Reported measurements

[measured] Ge (acceptor, n-type, approximate, for Mn): defect level below the conduction band = 390 meV
[measured] Si (donor, low concentration, for P): defect level below the conduction band = 45 meV
[measured] CdS (donor, anion site, for F): defect level below the conduction band = 35 meV
[measured] GaN (donor, N site, low-concentration limit, for O): defect level below the conduction band = 39 meV
[measured] Al0.225Ga0.775As (film, deep donor, thermal activation energy, heavily Si-doped n-type, for Si): defect level below the conduction band = 106 meV
[measured] GaAs (donor, for S): defect level below the conduction band = 6.1 meV
[measured] GaP (deep donor, from free-to-bound no-phonon threshold and assumed gap of 2.343 eV, for O, 87 K): defect level below the conduction band = 898 meV
[measured] SiC (6H, vanadium acceptor, k2 site, thermal activation energy, tentative assignment, for V, 150 to 320 K): defect level below the conduction band = 780 meV